Values from experiment

compound & method & density [g/cm³] \\
\hline
LiAl(PO4)F (amblygonite, printed as specific gravity) & experiment & 3 \\
ZrC0.957 (Fm-3m, NaCl type) & experiment & 6.66 \\
BaB6 (cubic) & experiment & 4.32 \\
P (white, 298 K) & experiment & 1.8 \\
Tl4SnS3 (P4/ncc, directly measured density) & experiment & 7.85 \\
Ti3S4 (R-3m, powder, X-ray density) & experiment & 3.82 \\
NaAlSi3O8 (albite, average specific gravity of natural mineral) & experiment & 2.62 \\
Nd (given as specific gravity) & experiment & 6.9 \\
HgBi2S4 (grumiplucite, calculated from X-ray cell) & experiment & 7 \\
CdAs2 (293 K) & experiment & 5.86 \\
Cu2BaGeSe4 (trigonal, from X-ray cell) & experiment & 5.462 \\
Sb2S3 (stibnite) & experiment & 4.5 \\
Ca3Si2O7(H2O)3 (foshallasite) & experiment & 2.5 \\
Al2Si4O10(OH)2 (pyrophyllite, specific gravity) & experiment & 2.84 \\
UOS & experiment & 9.644 \\
Th (α) & experiment & 11.66 \\